Laboratory data

Researchers measured Na3Sb (298 K) and found that its standard entropy is 176.2 J/(mol K). Researchers measured Mn2O3 (cubic) and found that its standard entropy is 110.5 J/(mol K). When SnSe2 (hexagonal, 298 K) is measured, the standard entropy is 118 J/(mol K). When CoSO4 (orthorhombic) is measured, the standard entropy is 118 J/(mol K). Researchers measured TiO2 (P42/mnm, rutile, 298 K) and found that its standard entropy is 50.5 J/(mol K). Researchers measured LiTaO3 (hexagonal, 298 K) and found that its standard entropy is 90 J/(mol K). Researchers measured P4S3 (orthorhombic, 298 K) and found that its standard entropy is 203.3 J/(mol K). When C (P63/mmc, graphite, 298 K) is measured, the standard entropy is 6 J/(mol K). When CdCl2 (trigonal) is measured, the standard entropy is 115 J/(mol K). When Sn (I41/amd, white, 298 K) is measured, the standard entropy is 51.2 J/(mol K). Researchers measured Fe2SiO4 (fayalite, 298.15 K) and found that its standard entropy is 150.93 J/(mol K). When Sb2Te3 (298.15 K) is measured, the standard entropy is 246.4 J/(mol K).